Forbidden gap
- YPd₃: 0 eV
- yttrium phosphide: 1.0 eV
- Ge₂Y: 0 eV
- Y₄S₃(Si₂O₇): 3.6 eV